Experiment gives NaF a linear thermal expansion coefficient of 39 10⁻⁶/K. Experiments find that Fe2SiO4 (fayalite, along a, 300 K) has a linear thermal expansion coefficient of 5.5 10⁻⁶/K. Experiments find that Pu (C2/m, β, mean over phase range, on heating) has a linear thermal expansion coefficient of 30 10⁻⁶/K. Experiment gives Al (Fm-3m, fcc (A1)) a linear thermal expansion coefficient of 23.13 10⁻⁶/K.